Measured properties

Researchers measured Cu0.854Zn0.146 (polycrystal, α (fcc), nominal composition, converted from wt% Zn) and found that its density is 8.8 g/cm³.
When NaBr (cubic, 298 K) is measured, the density is 3.2 g/cm³.
When SeCl4 (α) is measured, the density is 2.7 g/cm³.
When Bi2Pd (C2/m, α) is measured, the density is 12 g/cm³.
When NaAl1.5As0.5(As2O7)2 (triclinic, directly measured density) is measured, the density is 4 g/cm³.
Researchers measured Mn5(AsO3OH)2(AsO4)2(H2O)10 (P-1, geigerite, calculated from X-ray cell) and found that its density is 3 g/cm³.
When Al2O3 (R-3c, α, corundum) is measured, the density is 4 g/cm³.
Researchers measured ZnF2 (P42/mnm, rutile, 298 K) and found that its density is 5 g/cm³.